Reported measurements

Experiment gives Au4Ti (tI10) a unit cell of a = 6.485 Å, c = 4.002 Å.
Experiments find that DyVO3 has a unit cell of a = 5.302 Å, b = 5.602 Å, c = 7.601 Å.